- CuI: refractive index (experimental) 2.35
- CaSiO3 (wollastonite, single value, direction and wavelength not stated; mineral filler): refractive index (experimental) 1.63
- GaP (at 193.7 nm): refractive index (experimental) 1.207
- Na4Mn5Si10O24(OH)6(H2O)6 (P31m, at 589 nm, zakharovite, in the basal plane): refractive index (experimental) 1.565
- Ca2B6O11(H2O)5 (at 687 nm, colemanite, greatest principal value): refractive index (experimental) 1.6098
- Zn2GeO4 (at 589 nm, hexagonal, in the basal plane): refractive index (experimental) 1.769
- Mn2SiO4 (Pnma, at 589 nm, olivine, middle principal value): refractive index (experimental) 1.81
- NaBr (at 5000 nm): refractive index (experimental) 1.609